Laboratory data

Measurements on HfSe2 (in the basal plane) yield an electronic permittivity of 8.05.
Measurements on AgF (Fm-3m, NaCl type) yield an electronic permittivity of 3.
By experiment, one obtains for KF (square of refractive index) an electronic permittivity of 1.85.
Measurements on Ag0.8In1.2Te2.2 (298 K) yield an electronic permittivity of 12.7.